Ag3CuS2 (I41/amd, tetragonal, direct, approximate value, 298 K) | experimental | band gap 1.05 eV
FeSi (approximate value, correlation-induced gap) | experimental | band gap 0.04 eV
Rb2Hg3Sn2S8 (monoclinic) | experimental | band gap 2.4 eV
IrAsSb (ceramic, approximate thermal gap, sintered sample, data up to 800 K, resistivity versus temperature) | experimental | band gap 0.4 eV
Hg3Te2Cl2 | experimental | band gap 3.0 eV
Na0.5Bi0.5WO4 (scheelite type) | experimental | band gap 3.5 eV
AgO (monoclinic) | experimental | band gap 0.7 eV
SiO2 (amorphous, photoconductivity threshold taken as the gap, photoconductivity) | experimental | band gap 8.8 eV
Na2ZnSnS4 (tetragonal) | experimental | band gap 3.1 eV
Mg0.3Zn0.7O (P63mc, film, wurtzite) | experimental | band gap 4.0 eV
BiCuSeO (P4/nmm, ZrCuSiAs type) | experimental | band gap 0.8 eV
SnSe (Pnma, indirect, 300 K) | experimental | band gap 0.86 eV